formula	unit cell (experimental)
Ca11Si4O18F2 (P63/mmc, hexagonal pseudocell, true cell is triclinic)	a = 7.099 Å, c = 5.687 Å
SeO2 (C47 type)	a = 8.37 Å, c = 5.06 Å
Fe5C2 (χ, 298 K)	a = 11.588 Å, b = 4.579 Å, c = 5.059 Å
NaCrMn(SO4)3 (R-3, Fe2(SO4)3 type, rhombohedral)	a = 8.23 Å, c = 22.888 Å